MnTe (P63/mmc, B8) by measurement -> magnetic order antiferromagnetic
TbAsO4 by measurement -> magnetic order antiferromagnetic
LaMn0.95Cr0.05O3 (monoclinic distorted perovskite, A-type) by measurement -> magnetic order antiferromagnetic
Nb2Mn4O9 (P-3c1, Nb2Mn4O9 type, at liquid nitrogen temperature) by measurement -> magnetic order antiferromagnetic
Nd2S3 (α, one of two Nd sites, below 2.75 K) by measurement -> magnetic order antiferromagnetic
Fe6(OH)10O2CO3(H2O)3 (green rust, x = 2/3) by measurement -> magnetic order ferrimagnetic
ErAl (Pbcm) by measurement -> magnetic order antiferromagnetic
Cr2Ge2Te3 by measurement -> magnetic order ferromagnetic
ErNiSi2 (Cmcm, CeNiSi2 type) by measurement -> magnetic order antiferromagnetic
EuFe2P2 by measurement -> magnetic order ferromagnetic
CrN by measurement -> magnetic order antiferromagnetic
Fe80B20 (amorphous, melt-quenched ribbon) by measurement -> magnetic order ferromagnetic